Experiment gives KAlSi3O8 (at 589 nm, orthoclase, least principal value) a refractive index of 1.523. Experiments find that Na2HPO4(H2O)7 (at 671 nm, middle principal value) has a refractive index of 1.4395. Experiment gives Yb4(SiO4)3 (at 589 nm, middle principal value) a refractive index of 1.8. Experiments find that NaBeSi3O7(OH) (at 589 nm, eudidymite, single value) has a refractive index of 1.546. Experiments find that KAlSi3O8 (at 589 nm, microcline, least principal value) has a refractive index of 1.522. Experiment gives Mg4(OH)2(H2O)2Si6O15(H2O)4 (at 589 nm, sepiolite, least principal value) a refractive index of 1.51. Experiment gives Cs2LiYCl6 a refractive index of 1.81. Experiment gives Al2O3 (at 4000 nm, sapphire, in the basal plane) a refractive index of 1.68. Experiment gives Cs2(UO2)2(SO4)3 (at 589 nm, middle principal value) a refractive index of 1.643. Experiments find that CsBr (at 2000 nm, 300 K) has a refractive index of 1.6704. Experiments find that K2SO4 (at 656 nm, least principal value) has a refractive index of 1.4911. Experiments find that KF(H2O)2 (at 589 nm, greatest principal value, 298 K) has a refractive index of 1.363. Experiment gives H2O (hexagonal, in the basal plane) a refractive index of 1.309. Experiment gives Na2Al12O19 (at 589 nm, along c) a refractive index of 1.633. Experiments find that ZnSO4(H2O)7 (P212121, at 589 nm, orthorhombic, middle principal value) has a refractive index of 1.48. Experiment gives SiO2 (amorphous, film, at 632.8 nm, typical value) a refractive index of 1.46.